{"formula": "Ta0.8Mo0.2 (polycrystal, arc melted)", "source": "experimental", "unit cell": "a = 3.263 Å"}
{"formula": "TaSe2 (4Ha)", "source": "experimental", "unit cell": "a = 3.43 Å"}
{"formula": "NaLiTi3O7 (orthorhombic Fmmm)", "source": "experimental", "unit cell": "a = 16.485 Å, b = 5.738 Å, c = 11.221 Å"}
{"formula": "GaN (P63mc, powder, wurtzite)", "source": "experimental", "unit cell": "a = 3.173 Å, c = 5.158 Å"}
{"formula": "Pb5Cl(AsO3)3 (P63, finnemanite)", "source": "experimental", "unit cell": "a = 10.28 Å, c = 7 Å"}
{"formula": "Na5Fe3F14 (α, monoclinic, 298 K)", "source": "experimental", "unit cell": "b = 7.37 Å"}
{"formula": "Pb0.92La0.08Zr0.49Ti0.49O3 (ceramic, tetragonal perovskite)", "source": "experimental", "unit cell": "a = 4.059 Å, c = 4.086 Å"}
{"formula": "NbN (hexagonal)", "source": "experimental", "unit cell": "a = 2.942 Å, c = 5.507 Å"}
{"formula": "TiCl4 (monoclinic)", "source": "experimental", "unit cell": "a = 9.7 Å, b = 6.48 Å, c = 9.75 Å"}
{"formula": "Hg0.8Ti0.2Ba2CaCu2O6.2 (1212)", "source": "experimental", "unit cell": "a = 3.857 Å, c = 12.581 Å"}
{"formula": "VC (face-centred cubic)", "source": "experimental", "unit cell": "a = 4.192 Å"}
{"formula": "Dy2(OH)4SO4(H2O)2 (powder)", "source": "experimental", "unit cell": "a = 16.582 Å, b = 3.682 Å, c = 6.214 Å"}